Laboratory data

## CsI (Pm-3m, cesium chloride, from stiffness constants)
Lab-measured results
bulk modulus: 12.9 GPa

## PbF2 (Fm-3m, fluorite, adiabatic, 298 K)
Lab-measured results
bulk modulus: 60.17 GPa

## CsI (from single-crystal elastic constants, 293 K)
Lab-measured results
bulk modulus: 12.9 GPa

## KBr (Pm-3m, CsCl structure, high-pressure phase, equation-of-state fit extrapolated to zero pressure)
Lab-measured results
bulk modulus: 17 GPa

## BaO (Fm-3m, rock salt, adiabatic, Hill average of single-crystal constants, 296 K)
Lab-measured results
bulk modulus: 73.97 GPa

## Cu (Fm-3m, fcc, adiabatic, 293 K)
Lab-measured results
bulk modulus: 137 GPa

## CaFeSi2O6 (hedenbergite)
Lab-measured results
bulk modulus: 120 GPa

## NaCl (302 K)
Lab-measured results
bulk modulus: 23.17 GPa

## Pd
Lab-measured results
bulk modulus: 180 GPa

## Eu (adiabatic, 293 K)
Lab-measured results
bulk modulus: 13 GPa

## NaBr
Lab-measured results
bulk modulus: 20.4 GPa

## Cs2CoCl4
Lab-measured results
bulk modulus: 17 GPa

## GaP (F-43m, zincblende)
Lab-measured results
bulk modulus: 87.4 GPa

## Mg2SiO4 (γ, ringwoodite, spinel, adiabatic, 298 K)
Lab-measured results
bulk modulus: 184 GPa

## W
Lab-measured results
bulk modulus: 322 GPa

## MnCO3 (rhodochrosite, 300 K)
Lab-measured results
bulk modulus: 114 GPa

## TlAl(SO4)2(H2O)12 (alum, from single-crystal elastic constants, 298 K)
Lab-measured results
bulk modulus: 16 GPa

## Dy (hexagonal, adiabatic, from single-crystal elastic constants, Voigt average, 298 K)
Lab-measured results
bulk modulus: 41.1 GPa

## BaO (powder, isothermal)
Lab-measured results
bulk modulus: 66.2 GPa

## MnO2 (polycrystal, adiabatic, Birch-Murnaghan fit, initial density 4.31 g/cm3)
Lab-measured results
bulk modulus: 340 GPa

## As2S3 (amorphous, adiabatic)
Lab-measured results
bulk modulus: 13 GPa

## CaF2 (Fm-3m, fluorite, from stiffness constants)
Lab-measured results
bulk modulus: 83.13 GPa

## NbC0.964 (ceramic, hot-pressed, 8% porosity, adjusted to zero porosity, 298 K)
Lab-measured results
bulk modulus: 303 GPa

## Mg2SiO4 (Fd-3m, ringwoodite, adiabatic, aggregate average)
Lab-measured results
bulk modulus: 184 GPa

## KCoF3 (Pm-3m, perovskite, isothermal, 298 K)
Lab-measured results
bulk modulus: 76.49 GPa

## Ir (Fm-3m, fcc, 298 K)
Lab-measured results
bulk modulus: 373 GPa

## Fe2SiO4 (fayalite, olivine, 296 K)
Lab-measured results
bulk modulus: 124 GPa

## Fe3Al2Si3O12 (Ia-3d, powder, almandine, isothermal)
Lab-measured results
bulk modulus: 190 GPa

## Ni (paramagnetic-state modulus)
Lab-measured results
bulk modulus: 175 GPa

## YS (Fm-3m, polycrystal, NaCl type)
Lab-measured results
bulk modulus: 96.95 GPa

## Si (Fd-3m, diamond)
Lab-measured results
bulk modulus: 97.88 GPa

## Zn (polycrystal, 293 K)
Lab-measured results
bulk modulus: 60.5 GPa